Cu0.7Zn0.3 (α) by measurement -> vacancy formation energy 1.03 eV
Al by measurement -> vacancy formation energy 0.61 eV
Zn (P63/mmc, hcp) by measurement -> vacancy formation energy 0.52 eV
Al (for Al) by measurement -> vacancy formation energy 0.69 eV